Researchers measured CdTe (300 K) and found that its thermal conductivity is 5.5 W/(m K).
When U (473 K) is measured, the thermal conductivity is 29.7 W/(m K).
When Si3N4 (ceramic, β, hot-pressed, listed under casting direction) is measured, the thermal conductivity is 110 W/(m K).
When LiTaO3 is measured, the thermal conductivity is 4.2 W/(m K).
When ZrSiO4 (I41/amd, zircon, along c, 298 K) is measured, the thermal conductivity is 4.8 W/(m K).
When Fe (pure iron, 293 K) is measured, the thermal conductivity is 73.3 W/(m K).
Researchers measured HfAl3 and found that its thermal conductivity is 29.3 W/(m K).
Researchers measured C (graphite, 373 K) and found that its thermal conductivity is 179.9 W/(m K).